Laboratory data

[lab-measured] Sr1.15Ba0.59Ca0.28Al3.97Fe0.01Si12.01O32(H2O)9.73 (P21/m, brewsterite): density = 2.45 g/cm³
[lab-measured] Pb5Fe2(VO4)2O4 (P21/m, heyite, measured specific gravity): density = 6.3 g/cm³